Values from experiment

CrO2 | measured | magnetic anisotropy constant 0.02 MJ/m³
MnFe2O4 (298 K) | measured | magnetic anisotropy constant -0.00379 MJ/m³
YCo4B (K1, 4 K) | measured | magnetic anisotropy constant -0.4 MJ/m³
NiFe2O4 (spinel, K1, 293 K) | measured | magnetic anisotropy constant -0.0051 MJ/m³
FePt (film, L10, Ku, partially ordered S = 0.76, deposited at 300 C) | measured | magnetic anisotropy constant 1.4 MJ/m³
BaFe12O19 (M-type, uniaxial Ku1, 293 K) | measured | magnetic anisotropy constant 0.33 MJ/m³
Fe (bcc) | measured | magnetic anisotropy constant 0.05 MJ/m³
NiMnO3 (ilmenite, uniaxial constant K1' of hexagonal crystal, 298 K) | measured | magnetic anisotropy constant -0.26 MJ/m³
BaFe18O27 (P63/mmc, W-type hexaferrite, K1, 77 K) | measured | magnetic anisotropy constant 0.43 MJ/m³
Fe7Se8 (hexagonal, K1, 280 K) | measured | magnetic anisotropy constant 0.25 MJ/m³
Co (hcp, K1, uniaxial, 0 K) | measured | magnetic anisotropy constant 0.76 MJ/m³
Lu2Fe14B (effective K1, 298 K) | measured | magnetic anisotropy constant 1.5 MJ/m³